{"formula": "Cr0.98V0.01Mn0.01 (polycrystal, nominal composition, arc-melted; spin-density-wave antiferromagnet)", "source": "measured", "Néel temperature [K]": 235}
{"formula": "CoSO4 (β)", "source": "measured", "Néel temperature [K]": 12}
{"formula": "TbMn2O5 (Pbam, Mn sublattice, onset of incommensurate order)", "source": "measured", "Néel temperature [K]": 42}
{"formula": "YBa2Cu3O6.3", "source": "measured", "Néel temperature [K]": 260}
{"formula": "Cr3GeN (tetragonal distorted perovskite, stuffed U3Si type)", "source": "measured", "Néel temperature [K]": 418}
{"formula": "TbRu2Si2", "source": "measured", "Néel temperature [K]": 59}
{"formula": "GdAu (in 5.5 kOe field)", "source": "measured", "Néel temperature [K]": 37}
{"formula": "HoB6", "source": "measured", "Néel temperature [K]": 5.6}
{"formula": "CeTe (Fm-3m, rock-salt, type II order)", "source": "measured", "Néel temperature [K]": 2}
{"formula": "KFeCl3 (KCdCl3 type)", "source": "measured", "Néel temperature [K]": 16}
{"formula": "EuPdSn", "source": "measured", "Néel temperature [K]": 13}
{"formula": "V3Se4", "source": "measured", "Néel temperature [K]": 18}
{"formula": "Nd0.5Sr0.5MnO3 (ferromagnetic to CE-type antiferromagnetic charge-ordered transition)", "source": "measured", "Néel temperature [K]": 160}
{"formula": "ErNi1.9Co0.1B2C", "source": "measured", "Néel temperature [K]": 6.2}
{"formula": "MnTe (hexagonal layered Mn sublattice)", "source": "measured", "Néel temperature [K]": 307}
{"formula": "Ca3Ru2O7", "source": "measured", "Néel temperature [K]": 56}
{"formula": "RbNiCl3 (P63/mmc, hexagonal)", "source": "measured", "Néel temperature [K]": 11}
{"formula": "Fe8O8(OH)6SO4 (powder, average, ordering smeared over about 10 K)", "source": "measured", "Néel temperature [K]": 75}
{"formula": "La0.9Ce0.1Fe12B6", "source": "measured", "Néel temperature [K]": 35}
{"formula": "Ca2MnWO6 (B-site ordered perovskite)", "source": "measured", "Néel temperature [K]": 16}
{"formula": "Rb2MnCl4 (approximate)", "source": "measured", "Néel temperature [K]": 57}
{"formula": "Ca0.83CuO2", "source": "measured", "Néel temperature [K]": 12}
{"formula": "U(Co0.75Cu0.25)2Ge2 (I4/mmm, ThCr2Si2 type)", "source": "measured", "Néel temperature [K]": 130}
{"formula": "NaMnGe2O6 (pyroxene)", "source": "measured", "Néel temperature [K]": 7}